Sb2Os is known to have a band gap of around 0.2 eV. Sb2Zr3 is a metallic conductor, and has no band gap.